Values from experiment

Ca0.591Na0.409Mg0.591Al0.409Si2O6 (omphacite, hydrous, about 710 ppm water) | experimental | elastic constant C11 245 GPa
Be (hexagonal, adiabatic, 293 K) | experimental | elastic constant C11 308 GPa
Al2SiO5 (sillimanite) | experimental | elastic constant C11 287 GPa
UO2 (298 K) | experimental | elastic constant C11 396 GPa
Au | experimental | elastic constant C11 202 GPa
KH2PO4 (tetragonal, 298 K) | experimental | elastic constant C11 72 GPa
SiO2 (quartz, trigonal, 298 K) | experimental | elastic constant C11 87 GPa
RbBr (Fm-3m, NaCl structure, adiabatic, 298 K) | experimental | elastic constant C11 32 GPa
PbTe | experimental | elastic constant C11 108 GPa
PbF2 (cubic) | experimental | elastic constant C11 91 GPa
InSb (4 K) | experimental | elastic constant C11 67 GPa
Mg2SiO4 (β) | experimental | elastic constant C11 360 GPa